composition & method & density [g/cm³] \\
\hline
K2Mg(SO4)2(H2O)4 (C2/m, leonite, calculated from X-ray cell) & experiment & 2.203 \\
Ca3Cr2Si3O12 (Ia-3d, garnet (uvarovite)) & experiment & 3.8 \\
NaCaB5O6(OH)6(H2O)5 (ulexite, mineral, given as specific gravity) & experiment & 1.96 \\
UO3 (orthorhombic) & experiment & 7.29 \\
Ca3V2(SiO4)3 (Ia-3d, garnet) & experiment & 3.76 \\
CaAl2Si2O7(OH)2(H2O) (lawsonite, specific gravity of natural mineral) & experiment & 3.09 \\
PtSi (Pnma, MnP type) & experiment & 12.394 \\
Bi7CuPb3S10Se4 (P21/m, nordströmite, X-ray density) & experiment & 7.12 \\
Ge (cubic) & experiment & 5.32 \\
Ba3Mg2Fe24O41 (P63/mmc, Z-type hexaferrite) & experiment & 5.2 \\
Rb2AmF6 (Cmcm) & experiment & 5.52 \\
Ca & experiment & 1.578 \\
MgTiO3 & experiment & 4 \\
Cu4Te3 (rickardite, tetragonal) & experiment & 7.54 \\
PuAg3 (hexagonal) & experiment & 11.33 \\
ThB6 (298 K) & experiment & 6.99 \\